Experimental results

## TlSe (I4/mcm, TlSe type, indirect gap, optical absorption)
Experimental results
pressure slope of the gap: -200 meV/GPa

## GaAs (direct gap, linear term of quadratic fit, optical absorption, 300 K)
Experimental results
pressure slope of the gap: 108 meV/GPa

## InAs (direct gap E0, linear coefficient)
Experimental results
pressure slope of the gap: 100 meV/GPa

## GaN (P63mc, wurtzite, linear coefficient of quadratic fit, bulk GaN, optical absorption, 298 K)
Experimental results
pressure slope of the gap: 47 meV/GPa

## InAs (F-43m, zincblende, direct gap, linear coefficient)
Experimental results
pressure slope of the gap: 100 meV/GPa

## CdS (direct gap E0)
Experimental results
pressure slope of the gap: 49 meV/GPa

## InSb
Experimental results
pressure slope of the gap: 155 meV/GPa

## As2Se3 (absorption edge shift at 2.10 eV photon energy, optical absorption edge, 80 K)
Experimental results
pressure slope of the gap: -100 meV/GPa

## AlSb (indirect, Gamma-X)
Experimental results
pressure slope of the gap: -16 meV/GPa

## GaAs (direct gap E0, linear coefficient)
Experimental results
pressure slope of the gap: 116 meV/GPa

## Ge (indirect gap, L minimum, approximate)
Experimental results
pressure slope of the gap: 50 meV/GPa

## InSb (F-43m, zincblende, direct gap, linear coefficient)
Experimental results
pressure slope of the gap: 150 meV/GPa